Laboratory data

Zn3P2 (P2Zn3 type (tP40)) by measurement -> unit cell a = 8.113 Å, c = 11.47 Å
LaAlO3 (perovskite, pseudocubic, 298 K) by measurement -> unit cell a = 3.791 Å
Ce0.2Y0.8PdAl (P-62m, ZrNiAl type, 298 K) by measurement -> unit cell a = 7.228 Å, c = 3.971 Å
La (Im-3m, γ, bcc, high-temperature phase, 868 C to melting point) by measurement -> unit cell a = 4.26 Å